Laboratory data

compound, source, linear thermal expansion coefficient [10⁻⁶/K]
"SiC (ceramic, sintered, density 3.1 g/cm3, 273 to 1273 K)", experimental, 4.3